Reported measurements

UO2 (Fm-3m, fluorite) | measured | Young's modulus 180 GPa
Cu (polycrystal, rolled) | measured | Young's modulus 128 GPa
Al2O3 (sapphire) | measured | Young's modulus 471 GPa
Cu (minimum over directions, along [100]) | measured | Young's modulus 66.69 GPa
Al (fiber or wire) | measured | Young's modulus 73.1 GPa
Si3N4 (amorphous, film, 301 nm thick film) | measured | Young's modulus 241 GPa
Pu | measured | Young's modulus 96.1 GPa
AlB12 | measured | Young's modulus 352 GPa
Cu (99.95% Cu) | measured | Young's modulus 117.68 GPa
Co (P63/mmc, polycrystal, hcp, annealed, 293 K) | measured | Young's modulus 209 GPa
Fe (polycrystal, wire, no current, 298 K) | measured | Young's modulus 189.68 GPa
Ni78Si10B12 (amorphous) | measured | Young's modulus 64 GPa
BeO (ceramic, 773 K) | measured | Young's modulus 300 GPa
WC | measured | Young's modulus 708.8 GPa
C (diamond, 298 K) | measured | Young's modulus 1120 GPa
W (same maximum and minimum over directions, 298 K) | measured | Young's modulus 384.6 GPa